Laboratory data

When BeO (ceramic, 99.5% beryllia, specific gravity 2.90) is measured, the Poisson's ratio is 0.26.

When Al2O3 (ceramic, density 3.90 g/cm3, 298 K) is measured, the Poisson's ratio is 0.23.

When TiC (polycrystal, cubic, polycrystal average from single-crystal data, 293 K) is measured, the Poisson's ratio is 0.199.

Researchers measured Si3N4 (ceramic, hot-pressed, 97% Si3N4 with additives) and found that its Poisson's ratio is 0.28.

When Pb (quasi-isotropic, 298 K) is measured, the Poisson's ratio is 0.4136.

Researchers measured Sn (body-centered tetragonal) and found that its Poisson's ratio is 0.36.

Researchers measured C (Fd-3m, film, diamond, CVD, (220) texture) and found that its Poisson's ratio is 0.09.

When ZrO2 (cubic) is measured, the Poisson's ratio is 0.32.

Researchers measured BaF2 (Hill average of single-crystal elastic constants, 298 K) and found that its Poisson's ratio is 0.309.

When Zr0.92Y0.16O2.08 (Fm-3m, fluorite, Hill average of single-crystal elastic constants, 298 K) is measured, the Poisson's ratio is 0.328.

Researchers measured KH2PO4 (I-42d, (100) face, tetragonal) and found that its Poisson's ratio is 0.16.

When CaCO3 (R-3c, calcite) is measured, the Poisson's ratio is 0.317.